composition	melting point (lab-measured) [°C]
RuB2 (incongruent)	1600
NH4AlBr4	232
HgCl2	270
Mg2Al4Si5O18 (ceramic, cordierite)	1450
NiCl2 (under pressure, sublimes at 1 atm)	1001
Mn5Ge3 (congruent)	932
B (R-3m, beta-rhombohedral, approximate)	2100
Se2I2	70
(NPF2)6 (cyclic hexamer)	-45.5
Mn2TiO4	1454
Cs3BiCl6 (α)	670
Rb2MnF4 (I4/mmm, K2NiF4 type, incongruent)	796
RbHf2F9	570
WOBr4	322
SbBr3	97
Na2NO3OH	272
(SiH3)3N	-105.6
ReSi (approximate)	1900
NiF2 (tetragonal)	1450
FeS	1171
Yb5Sn3S12 (orthorhombic, incongruent)	977
ZnP2	985
XeO4 (solid)	-35.9
LiF	850
TiC (Fm-3m, B1)	3170
Hg2Br2 (tetragonal)	407
CaAl2Si2O8	1558
Ca7(PO4)4F2 (apatitic)	1710
KIO3	560
CaAl12O19 (hexagonal, incongruent, approximate)	1848
CsCl	648
MgTl	358